## Cs2Hg3Se4
Experimental results
band gap: 2.1 eV

## P (bulk phosphorene (black phosphorus), transport gap, bulk, transistor transport measurement)
Experimental results
band gap: 0.3 eV

## TiO2 (0 K)
Experimental results
band gap: 3.03 eV

## SiC (4H, exciton energy gap, lower than the band gap by the free-exciton binding energy)
Experimental results
band gap: 3.27 eV

## RuS2
Experimental results
band gap: 1.3 eV

## SiC (P63mc, 4H, approximate)
Experimental results
band gap: 3.23 eV

## Zn0.9Mn0.1Se (E0 gap, from fit to two-LO-phonon resonance, resonant Raman scattering, 80 K)
Experimental results
band gap: 2.79 eV

## GaS (indirect, 298 K)
Experimental results
band gap: 2.53 eV